Experiment gives Cu (from Debye-Waller factor, diffraction, 300 K) a Debye temperature of 298 K.
Experiment gives Ba8Zn7.7Ge38.3 (calorimetric) a Debye temperature of 225 K.
Experiment gives NaI (Fm-3m, NaCl structure, from Debye-Waller factors, diffraction, 298 K) a Debye temperature of 144 K.
Experiment gives Mo (from measurements near half the Debye temperature) a Debye temperature of 375 K.
Experiment gives Mo0.61C0.39 (polycrystal, eta-MoC1-x, hexagonal, computed per mole of Mo atoms, not per all atoms, calorimetric) a Debye temperature of 536 K.
Experiment gives Fe (chosen to match Debye curve to measured specific heat over a wide temperature range, calorimetric) a Debye temperature of 453 K.
Experiment gives Ru2Si3 (1.5 to 5 K) a Debye temperature of 435 K.
Experiment gives Ag (Bloch-Grüneisen characteristic temperature from resistivity fit, resistivity) a Debye temperature of 203 K.
Experiments find that AgCl has a Debye temperature of 180 K.
Experiments find that Fe2SiO4 (elastic, 500 K) has a Debye temperature of 501 K.
Experiment gives Ba8Cu5Si41 (type-I clathrate, diffraction) a Debye temperature of 420 K.
Experiment gives BeO (P63mc, wurtzite, Hill average of single-crystal constants, elastic, 298 K) a Debye temperature of 1280 K.
Experiment gives Cu (fitted to electrical resistivity, resistivity) a Debye temperature of 330 K.
Experiments find that Cu (from low-temperature T^3 limit, calorimetric) has a Debye temperature of 345 K.
Experiments find that Pd (calorimetric) has a Debye temperature of 280 K.
Experiments find that Kr (solid) has a Debye temperature of 65 K.